Experiments find that Pb2Cl2CO3 (phosgenite, synthetic crystals, specific gravity, 288 K) has a density of 6.1 g/cm³. Experiments find that BaPb0.5NbTe2O9 (orthorhombic) has a density of 5.5 g/cm³. Experiment gives W2B5 (W2B5 type, theoretical (X-ray) density) a density of 13 g/cm³. Experiments find that BN (hexagonal) has a density of 2.3 g/cm³.